Reported measurements

Researchers measured Pt (at 441 nm) and found that its extinction coefficient is 3.16.